[experimental] SnO2 (film, F-doped, spray pyrolysis at 300 °C, 25 min deposition, optical transmittance): optical gap = 3.6 eV
[experimental] BaTiO3 (tetragonal, absorption edge at k about 1000 cm-1, polarized optical absorption, in the basal plane, 298 K): optical gap = 3.3 eV
[experimental] Si0.891H0.109 (amorphous, film, a-Si:H, 10.9 at.% H, deposited at 120 C): optical gap = 1.9 eV
[experimental] CeO2 (powder, direct-transition Tauc extrapolation, UV-Vis DRS Tauc plot): optical gap = 3.0 eV
[experimental] GaAs (optical absorption edge): optical gap = 1.4 eV
[experimental] CuInS2 (film, In diffused into CuxS layers): optical gap = 1.4 eV
[experimental] Cu2Se (cubic, indirect): optical gap = 1.4 eV
[experimental] MoTe2 (optical measurements): optical gap = 1.0 eV
[experimental] WO3 (amorphous, film, anodic film, mobility gap): optical gap = 3.1 eV
[experimental] CuBi2O4 (film, UV-vis Tauc plot): optical gap = 1.8 eV
[experimental] LiNbO3 (indirect, non-reduced crystal, optical absorption): optical gap = 3.8 eV
[experimental] BiCuSeO (polycrystal, optical absorption, 298 K): optical gap = 0.8 eV
[experimental] WO3 (amorphous, film, electrodeposited at -0.6 V for 200 s, direct-allowed Tauc exponent, UV-Vis Tauc plot): optical gap = 3.5 eV
[experimental] Se (amorphous, from linear hν·K versus hν extrapolation, optical absorption, 298 K): optical gap = 2.1 eV
[experimental] Cu2O (film, direct, film S3 of increasing thickness series, Tauc plot): optical gap = 2.4 eV
[experimental] RhSe3 (298 K): optical gap = 0.7 eV
[experimental] LiInSe2 (as-grown, optical transmission, 300 K): optical gap = 2.9 eV
[experimental] LiCuS (film, forbidden direct transition assumed, sputtered film, optical transmission and reflection): optical gap = 2.5 eV
[experimental] Si (amorphous, film, a-Si for solar cells, probably hydrogenated): optical gap = 1.7 eV
[experimental] Cu2O (film, cubic, electrodeposited film, from absorption onset near 600 nm, UV-visible absorption): optical gap = 2.1 eV
[experimental] SiC (R3m, 15R, excitonic gap, 0 K): optical gap = 3.0 eV
[experimental] HfO2 (film, anodic passive oxide layer): optical gap = 5.1 eV
[experimental] ZnO (film, PLD film on quartz, UV-VIS/NIR absorption): optical gap = 3.2 eV
[experimental] Zn3In2S6 (E perpendicular to c, absorption, 300 K): optical gap = 2.8 eV
[experimental] BN (P63/mmc, hexagonal, absorption spectra): optical gap = 5.8 eV
[experimental] C (Fd-3m, diamond, absorption edge at 225 nm): optical gap = 5.5 eV
[experimental] Si0.3C0.3H0.38 (amorphous, film, hydrogenated a-SiC:H, undoped, approximate composition, under 2 at.% O): optical gap = 2.5 eV
[experimental] Bi2MoO6 (powder, direct, microspheres of primary nanoparticles, diffuse reflectance Tauc plot): optical gap = 2.7 eV
[experimental] SnO2 (undoped photocatalyst sample): optical gap = 3.3 eV
[experimental] C (amorphous, film, diamond-like carbon, pulsed laser deposited, ArF excimer laser): optical gap = 2.6 eV
[experimental] LuFeO3 (Pnma, powder, orthorhombic perovskite, direct-transition Tauc fit, UV-vis absorbance): optical gap = 2.1 eV
[experimental] CdTe (F-43m, zincblende, direct, 300 K): optical gap = 1.5 eV